Values from experiment

YMnO3 (film, orthorhombic perovskite, saturation polarisation, along a) was studied experimentally, and its spontaneous polarisation equals 0.8 μC/cm².

As measured, GdFeO3 (Pnma, orthorhombic perovskite, zero magnetic field, 2 K) is found to have a spontaneous polarisation of 0.12 μC/cm².

As measured, BiFeO3 (film, saturation polarisation, epitaxial (111) film on mica, along [111]) is found to have a spontaneous polarisation of 100 μC/cm².

As measured, Pb(Zr0.52Ti0.48)O3 (film, perovskite, approximate value) is found to have a spontaneous polarisation of 52 μC/cm².

As measured, BaTiO3 (remanent polarisation) is found to have a spontaneous polarisation of 26 μC/cm².

As measured, NaH3(SeO3)2 (β) is found to have a spontaneous polarisation of 6.5 μC/cm².

KH2PO4 (96 K) was studied experimentally, and its spontaneous polarisation equals 4.8 μC/cm².

Li(N2H5)SO4 (along c, 300 K) was studied experimentally, and its spontaneous polarisation equals 0.3 μC/cm².